The band gap of La₅Ti₂AgS₅O₇ is 2.2 eV. Sodium indate is known to have a band gap of around 3.9 eV. The band gap of nickel(II) aluminate is around 3.34 eV. Mg₃Al₂Si₃O₁₂ is known to have a band gap of 8.7 eV. The band gap in diboron trioxide amounts to around 9.0 eV. $E_g$(Ba₃Zn₆(TeO₆)(Si₂O₇)₂) = 4.4 eV.